{"formula": "SiC (β, indirect, 300 K)", "source": "experimental", "band gap [eV]": 2.3}
{"formula": "AlSb (indirect, 300 K)", "source": "experimental", "band gap [eV]": 1.62}
{"formula": "Ba5Nb4O15 (layered perovskite)", "source": "experimental", "band gap [eV]": 3.85}
{"formula": "AlN (Varshni fit extrapolated to 0 K, 0 K)", "source": "experimental", "band gap [eV]": 6.23}
{"formula": "Te (film, trigonal, polycrystalline film, photoconductivity)", "source": "experimental", "band gap [eV]": 0.35}
{"formula": "Ne (solid, from exciton series limit, J=3/2)", "source": "experimental", "band gap [eV]": 21.58}
{"formula": "InN (P63mc, wurtzite)", "source": "experimental", "band gap [eV]": 0.7}
{"formula": "WO3 (indirect)", "source": "experimental", "band gap [eV]": 2.7}
{"formula": "GeSe2", "source": "experimental", "band gap [eV]": 2.7}
{"formula": "GaN (P63mc, wurtzite, direct)", "source": "experimental", "band gap [eV]": 3.5}
{"formula": "PbTe (0 K)", "source": "experimental", "band gap [eV]": 0.2}
{"formula": "CuIn0.839Ga0.161Se2 (film, solar cell absorber, spectral response cutoff)", "source": "experimental", "band gap [eV]": 1.14}
{"formula": "InN (P63mc, film, wurtzite, strain-corrected, corrected for carrier filling and renormalization, spectroscopic ellipsometry, 298 K)", "source": "experimental", "band gap [eV]": 0.68}
{"formula": "Cs3Bi2Br9 (undoped)", "source": "experimental", "band gap [eV]": 2.56}
{"formula": "Pb5Sb4S11 (synthetic material)", "source": "experimental", "band gap [eV]": 1.43}
{"formula": "Tl4GeS4", "source": "experimental", "band gap [eV]": 2.1}
{"formula": "HgGa2S4 (direct)", "source": "experimental", "band gap [eV]": 2.84}
{"formula": "AlAs (F-43m, zincblende, indirect, 300 K)", "source": "experimental", "band gap [eV]": 2.14}
{"formula": "BaCrO4", "source": "experimental", "band gap [eV]": 2.63}
{"formula": "BaTiO3 (tetragonal)", "source": "experimental", "band gap [eV]": 3.2}
{"formula": "CdSe (approximate)", "source": "experimental", "band gap [eV]": 1.73}
{"formula": "BiOI (PbFCl type, approximate)", "source": "experimental", "band gap [eV]": 1.8}
{"formula": "K2.4Ga2.4Ge1.6Se8 (tetragonal)", "source": "experimental", "band gap [eV]": 2.6}
{"formula": "ZnIn2Se4 (photoelectric measurements)", "source": "experimental", "band gap [eV]": 1.82}